Laboratory data

[measured] AlF3 (293 K): density = 3.197 g/cm³
[measured] Rb2SiF6 (cubic, 293 K): density = 3.332 g/cm³
[measured] B4C (ceramic, near-full-density sintered or hot-pressed): density = 2.51 g/cm³
[measured] Na0.05Ca0.95Al1.95Si2.05O8 (anorthite, specific gravity): density = 2.75 g/cm³